Experimental results

K2SiF6 (2p3/2, for K) | experimental | core-level binding energy 296.2 eV
Pr (5p, doublet unresolved, for Pr) | experimental | core-level binding energy 22.3 eV
LiF (F 1s, for F) | experimental | core-level binding energy 685.2 eV
Ir (5p3/2, for Ir) | experimental | core-level binding energy 48 eV
I (4d5/2, for I) | experimental | core-level binding energy 48.9 eV
Pb(OH)2 (4f7/2, for Pb) | experimental | core-level binding energy 138.6 eV
GeO2 (film, 2p3/2, thin surface oxide on Ge, for Ge) | experimental | core-level binding energy 1221 eV
Ti3SiC2 (2p, lower-energy peak of doublet, for Ti) | experimental | core-level binding energy 454.5 eV
NH4Cl (solid, 1s, for N) | experimental | core-level binding energy 401 eV
CrP3 (2p3/2, for P) | experimental | core-level binding energy 129.1 eV
CuF2 (2p3/2, for Cu) | experimental | core-level binding energy 937 eV
NaF (1s, C 1s = 285.0 eV reference, for Na) | experimental | core-level binding energy 1071.4 eV
CoO (Co 2p3/2, for Co) | experimental | core-level binding energy 780.4 eV
C (amorphous, film, ta-C, 1s, peak centre, doped with 1.65 at% B, for C) | experimental | core-level binding energy 284.75 eV
SrO (O 1s, for O) | experimental | core-level binding energy 528.8 eV
Ag (3p1/2, for Ag) | experimental | core-level binding energy 604.1 eV
Cr (M2,3, for Cr) | experimental | core-level binding energy 43 eV
Fe7S8 (pyrrhotite, 2p3/2, for S) | experimental | core-level binding energy 161.25 eV
Ti (L2 (2p1/2), for Ti) | experimental | core-level binding energy 461 eV
Cu (2p3/2, for Cu) | experimental | core-level binding energy 932 eV
FeS2 (Fe 2p3/2, C 1s = 285 eV reference, for Fe) | experimental | core-level binding energy 707.6 eV
ZrV2H5.1 (2p3/2, relative to Fermi level, for V) | experimental | core-level binding energy 512.9 eV
Hf (4d5/2, for Hf) | experimental | core-level binding energy 211.5 eV
CdS (Cd 3d5/2, standard value, for Cd) | experimental | core-level binding energy 405.3 eV
Cr (2s, for Cr) | experimental | core-level binding energy 696.3 eV
Cu2ZnSnS4 (powder, 2p3/2, ball-milled powder, for Cu) | experimental | core-level binding energy 931.6 eV
Li3NiMnCoO6 (layered, 2p3/2, Ni2+, for Ni) | experimental | core-level binding energy 854 eV
ZnO (P63mc, film, wurtzite, 2p3/2, Ga-doped film, for Zn) | experimental | core-level binding energy 1021.6 eV
PbZrO3 (film, Zr 3d5/2 (lower-energy peak of doublet), film not fully crystallised, for Zr) | experimental | core-level binding energy 182 eV
Ni (film, 3s, 4 nm film on yttria-stabilised ZrO2, for Ni) | experimental | core-level binding energy 111 eV
ZnO (P63mc, wurtzite, O 1s, lattice oxygen, nanowires 135-200 nm thick, C 1s at 284.6 eV, for O) | experimental | core-level binding energy 530.3 eV
TiO2 (film, Ti 2p1/2, for Ti) | experimental | core-level binding energy 464.7 eV